Values from experiment

According to lab measurements, Cu(NO3)2(H2O)2.5 (C2/c, X-ray density) has a density of 2.38 g/cm³.
According to lab measurements, Ba2YbAlO5 (monoclinic, X-ray density) has a density of 6.431 g/cm³.
In the laboratory, Ca3Cr2Si3O12 (Ia-3d, uvarovite garnet, from unit cell) shows a density of 3.859 g/cm³.
In the laboratory, (NH4)2Co(SO4)2(H2O)6 (monoclinic) shows a density of 1.9 g/cm³.